NaCl (Fm-3m, halite) | experimental | melting point 1075 K
CoBr2 (CdI2 type) | experimental | melting point 951 K
BaTiSi2O7 | experimental | melting point 1520 K
Pb2SO5 | experimental | melting point 1243 K